Values from experiment

TmNi2B2C (at 0.0010 T, onset 11 K) was studied experimentally, and its superconducting temperature equals 10.8 K. ErBa2Cu3O7 (average of several reports) was studied experimentally, and its superconducting temperature equals 90.7 K. As measured, LaRhSi3 (I4mm, BaNiSn3 type) is found to have a superconducting temperature of 1.9 K. YBa2Cu3O6.9 (zero resistance, approximate oxygen content) was studied experimentally, and its superconducting temperature equals 88 K. As measured, Sr2RuO4 (residual resistivity ratio 1506) is found to have a superconducting temperature of 1.43 K. Hg0.8Pb0.2Ba2Ca3Cu4O10 was studied experimentally, and its superconducting temperature equals 126 K. As measured, Bi2Ir (quenched) is found to have a superconducting temperature of 3.96 K. As measured, Nb0.99078O0.00922 (oxygen in solid solution) is found to have a superconducting temperature of 8.1 K. Hg0.8W0.2Ba2CuO4.4 (1201, midpoint, as synthesised) was studied experimentally, and its superconducting temperature equals 37 K. As measured, Hg (solid, zero-disorder value) is found to have a superconducting temperature of 4.16 K. As measured, Os4Al13 is found to have a superconducting temperature of 5.9 K. YBa2Cu2.88Zn0.12O6.83 (orthorhombic 1-2-3, onset) was studied experimentally, and its superconducting temperature equals 42 K. As measured, UNi2Al3 is found to have a superconducting temperature of 1.2 K. YNi2B2C was studied experimentally, and its superconducting temperature equals 15.1 K. Tl2Ba2CaCu2O8 (film, approximate, defective film with lowered Tc) was studied experimentally, and its superconducting temperature equals 98 K. As measured, PrRu4Sb12 (Im-3, filled skutterudite) is found to have a superconducting temperature of 1.1 K. As measured, DyFeAsO0.9F0.1 is found to have a superconducting temperature of 45 K. As measured, La78Ni22 (amorphous, liquid-quenched metallic glass) is found to have a superconducting temperature of 3 K. MgB2 (polycrystal, 1.4 wt% O in starting boron, synthesised at 2 GPa, 900 C) was studied experimentally, and its superconducting temperature equals 38.2 K. As measured, LaPtSi (I41md, LaPtSi type) is found to have a superconducting temperature of 3.48 K. As measured, MoC0.75 (Fm-3m, B1, rapidly quenched from the melt) is found to have a superconducting temperature of 14.3 K. SmO0.74F0.26FeAs was studied experimentally, and its superconducting temperature equals 58 K. Pb2Sr2Y0.5Ca0.5Cu3O8 was studied experimentally, and its superconducting temperature equals 50 K. As measured, Hg0.8Tl0.2Ba2Ca2Cu3O8.489 (ceramic, oxygen annealed) is found to have a superconducting temperature of 115 K. As measured, La1.8Sr0.2Cu0.98Mn0.02O4 (onset, nominal oxygen content) is found to have a superconducting temperature of 33 K. As measured, La1.85Sr0.15CuO4 (onset) is found to have a superconducting temperature of 39 K. Cr3Ir (Pm-3n, Cr3Si type) was studied experimentally, and its superconducting temperature equals 0.78 K. La1.85Sr0.15CuO4 (polycrystal, onset, approximate maximum) was studied experimentally, and its superconducting temperature equals 34 K. Nb0.99445O0.00555 (oxygen in solid solution) was studied experimentally, and its superconducting temperature equals 8.5 K. As measured, LaRhSn (P-62m, ZrNiAl type, zero resistance, zero field, along a) is found to have a superconducting temperature of 1.9 K. As measured, KC3 is found to have a superconducting temperature of 3 K. SmRh4B4 (upper end of transition width, zero pressure) was studied experimentally, and its superconducting temperature equals 2.69 K.